Laboratory data

| formula | density [g/cm³], measured |
|---|---|
| Ge (diamond, 298 K) | 5.3 |
| AlN (theoretical (fully dense)) | 3.2 |
| Cd (cph, 293.2 K) | 8.7 |
| LaN (cubic, theoretical) | 6.9 |
| Pb3(CO3)2(OH)2 (hydrocerussite) | 6.7 |
| HoSF (P4/nmm, tetragonal PbFCl type) | 7.5 |
| SrBi2Nb2O9 | 7.3 |
| Ni0.941Si0.059 (furnace-cooled from 1273 K, 293 K) | 8.7 |
| Cs2LiLaBr6 (elpasolite, Ce-doped) | 4.2 |
| C (diamond, approximate, rounded value) | 3.5 |
| Kr (solid, at the melting point, 116 K) | 2.8 |
| Be13Zr (298 K) | 2.7 |